composition & method & refractive index \\
\hline
MgAl2O4 (film, at 550 nm, sputtered film) & experiment & 1.7 \\